compound	heat capacity (experimental) [J/(mol K)]
Ge2Sb2Te5 (amorphous, film, 298 K)	224